Reported measurements

| compound | elastic constant C44 [GPa], measured |
|---|---|
| Sr(NO3)2 (293 K) | 15 |
| PbSe (300 K) | 17 |
| La3Ga5SiO14 (langasite) | 58 |
| Pb (Fm-3m, fcc, 298 K) | 15 |
| P (black phosphorus, axis 2 zigzag, 3 layer normal) | 21 |
| RbI (cubic, 300 K) | 2.8 |
| KCl (898 K) | 5.3 |
| ZnS (F-43m, zincblende, 298 K) | 45 |
| Sc | 28 |
| CaF2 (cubic) | 34 |
| NaI (cubic) | 7.3 |
| NaCl (cubic) | 13 |
| Sr4KLiNb10O30 (293 K) | 62 |
| Cu0.52Zn0.48 (β) | 82 |
| BeAl2O4 (chrysoberyl, Cr-doped) | 145 |
| (ZrO2)0.9187(Y2O3)0.0813 (cubic, 298 K) | 56 |
| MgO (Fm-3m, periclase, 298 K) | 148 |
| HgS (α (cinnabar), constant electric field) | 21 |
| Si (293 K) | 80 |
| Cu (cubic, adiabatic, 298 K) | 75 |
| W (297 K) | 161 |
| Ca5(PO4)3F (fluorapatite, natural Durango crystal, adiabatic, 298 K) | 43 |
| RbCl (cubic, 300 K) | 4.7 |
| KF (Fm-3m, NaCl structure, adiabatic, 298 K) | 12 |
| Cu0.829Zn0.171 (300 K) | 72 |
| NaNH4SeO4(H2O)2 (orthorhombic, 293 K) | 5.4 |
| Au (adiabatic, 300 K) | 42 |
| Sb (trigonal, 295 K) | 39 |
| Cu2O (cuprite, 293 K) | 14 |
| SrSO4 (celestine, 293 K) | 14 |
| RbCl (210 K) | 4.8 |
| (NH4)2BeF4 (260 K) | 8.8 |